Reported measurements

## Ba3B6O12 (β, 298 K)
Measured results
elastic constant C12: 60.3 GPa

## Gd (P63/mmc, α, close-packed hexagonal, 300 K)
Measured results
elastic constant C12: 25.59 GPa

## Co (P63/mmc, hcp, 73 K)
Measured results
elastic constant C12: 165 GPa

## Nb (Im-3m, bcc, 298 K)
Measured results
elastic constant C12: 125.6 GPa